Measured properties

## CuLi(PO3)3 (long-chain polyphosphate, incongruent)
Measured results
melting point: 915 K

## RbI (Fm-3m, rocksalt)
Measured results
melting point: 911 K

## LiCl
Measured results
melting point: 878 K

## PtSb (incongruent)
Measured results
melting point: 1320 K

## Ne (solid, triple point)
Measured results
melting point: 25 K

## NiTi (bcc)
Measured results
melting point: 1580 K

## Ru2Si3
Measured results
melting point: 1970 K

## TlCl (Pm-3m, CsCl type)
Measured results
melting point: 700 K

## Ta4ZrC5 (reaction product of 4:1 TaC-ZrC mixture)
Measured results
melting point: 4220 K

## Cu5Gd (congruent)
Measured results
melting point: 1200 K

## Au
Measured results
melting point: 1340 K

## U (cubic)
Measured results
melting point: 1410 K

## RbSb (P212121)
Measured results
melting point: 883 K

## Fe2O3 (hematite)
Measured results
melting point: 1840 K

## ZnGeAs2
Measured results
melting point: 1150 K